Experimental results

Measurements on SiO2 yield a static permittivity of 4.56.
By experiment, one obtains for TiO2 (P42/mnm, rutile, at 1.27 GHz, sphere, loss tangent 0.22) a static permittivity of 94.